Reported measurements

| compound | bond length [Å], experimental |
|---|---|
| GeSb2Te4 (amorphous, for Ge-Te) | 2.6 |
| Bi5(AlCl4)3 (R-3c, for Bi-Bi) | 3 |
| AuCl3 (shorter of two Au-Cl distances in Au2Cl6 units, for Au-Cl) | 2.2 |
| (NH4)3SbS4 (I-43m, for Sb-S) | 2.4 |